Laboratory data

InN (P63mc, film, wurtzite, strained film on polyimide) by measurement -> unit cell c = 5.69 Å
Mg2Al4Si5O18 (cordierite, synthetic) by measurement -> unit cell a = 17.062 Å, b = 9.721 Å, c = 9.339 Å
Cu2GeS3 (α, tetragonal) by measurement -> unit cell c = 5.219 Å
AgPb3MnSb5S12 (uchucchacuaite, monoclinic, second sample) by measurement -> unit cell a = 19.346 Å, b = 12.725 Å, c = 8.747 Å
Sn19.3Cu2.7Zn2P20.9I8 (Pm-3n, type-I clathrate) by measurement -> unit cell a = 10.888 Å
DyCo4B (P6/mmm, CeCo4B type, 298 K) by measurement -> unit cell a = 4.991 Å
NaAlSi0.126Ge0.874 (P4/nmm, anti-PbFCl type) by measurement -> unit cell a = 4.148 Å, c = 7.43 Å
XeN(SO2F)2Sb3F16 by measurement -> unit cell a = 10.32 Å, b = 10.642 Å, c = 18.167 Å
Y7Ba11Cu18O38 (oxygen content 38-δ) by measurement -> unit cell a = 3.824 Å, b = 3.88 Å, c = 69.87 Å
Al2Si2O5(OH)4 (dickite) by measurement -> unit cell a = 5.15 Å, b = 8.95 Å, c = 14.42 Å
SmRh (Pm-3m, CsCl type) by measurement -> unit cell a = 3.464 Å
V6C5 (monoclinic, ordered carbon vacancies) by measurement -> unit cell a = 5.09 Å, b = 8.82 Å
Cu (powder, 99.7% pure, not corrected for refraction, 40 K) by measurement -> unit cell a = 3.603 Å
In (face-centered tetragonal, face-centred tetragonal cell) by measurement -> unit cell a = 4.59 Å, c = 4.94 Å
CrSb (P63/mmc, NiAs type) by measurement -> unit cell a = 4.13 Å, c = 5.51 Å
KH2AsO4 (I-42d, H2_2 (KH2PO4 type)) by measurement -> unit cell a = 7.63 Å, c = 7.13 Å